Values from experiment

formula, source, density [g/cm³]
"Na2B4O7(H2O)5 (hexagonal, 298 K)", experimental, 1.88
"Sm2PbSe4 (α, cubic, calculated from X-ray cell)", experimental, 7.91
"CaSO4(H2O)2 (gypsum, given as specific gravity)", experimental, 2.32
"Pb (sand cast, 296 K)", experimental, 11.32
NaClO3 (cubic), experimental, 2.5
"Al2O3 (ceramic, 99.9% alumina, commercial grade)", experimental, 3.96
Yb (293 K), experimental, 6.96
KAlSi3O8 (orthoclase), experimental, 2.58
MnFeO3 (bixbyite), experimental, 5.032
(K2S2O3)3(H2O)5 (orthorhombic), experimental, 2.23
"Hg3ClO (poyarkovite, natural mineral specimen)", experimental, 9.5
"Ca2Mg11(CO3)9(HCO3)4(OH)4(H2O)6 (R32, sergeevite, from X-ray cell)", experimental, 2.64